[measured] AgCl (smoothed by polynomial fit in temperature, 221 K): thermal conductivity = 1.287 W/(m K)
[measured] Cu (polycrystal, annealed wire): thermal conductivity = 391 W/(m K)
[measured] SiO2 (amorphous, vitreous silica, 300 K): thermal conductivity = 1.34 W/(m K)
[measured] (Zn0.98Ni0.02)0.98Al0.02O (polycrystal, 1273 K): thermal conductivity = 3 W/(m K)
[measured] W (Im-3m, bcc, 773 K): thermal conductivity = 130 W/(m K)
[measured] Al (99.5% pure, 300 K): thermal conductivity = 220 W/(m K)
[measured] Al2O3 (fiber FP): thermal conductivity = 37.7 W/(m K)
[measured] Pt (0.05% impurities, 223 K): thermal conductivity = 71 W/(m K)
[measured] Co (α (hcp), 300 K): thermal conductivity = 95 W/(m K)
[measured] GaN (film, approximate, typical thin epilayers with dislocation density 1e8-1e9 cm-2, 298 K): thermal conductivity = 150 W/(m K)
[measured] C (Fd-3m, diamond, top-quality material, approximate value, 773 K): thermal conductivity = 700 W/(m K)
[measured] Al2SiO5 (sillimanite, average of literature measurements, mostly 20-35 C, 298 K): thermal conductivity = 9.9 W/(m K)
[measured] ZrC (873 K): thermal conductivity = 33.5 W/(m K)
[measured] BeO (ceramic, 99.5% BeO dense ceramic, 298 K): thermal conductivity = 230 W/(m K)
[measured] Al6Si2O13 (ceramic, mullite): thermal conductivity = 5.48 W/(m K)
[measured] BeO (ceramic, sintered, 3.5% porosity, 1473 K): thermal conductivity = 15 W/(m K)
[measured] Si3N4 (ceramic, hot pressed, approximate, 298 K): thermal conductivity = 35 W/(m K)
[measured] BaTiO3 (ceramic): thermal conductivity = 2.6 W/(m K)
[measured] Mg (373 K): thermal conductivity = 159 W/(m K)
[measured] CaF2 (crystal 2, 848 K): thermal conductivity = 2.8 W/(m K)
[measured] Al2O3 (978 K): thermal conductivity = 7.53 W/(m K)
[measured] Ge8Sb34Te58 (bulk): thermal conductivity = 1.8 W/(m K)
[measured] Pb (293 K): thermal conductivity = 34.774 W/(m K)
[measured] Cu (fcc, 293 to 373 K): thermal conductivity = 390 W/(m K)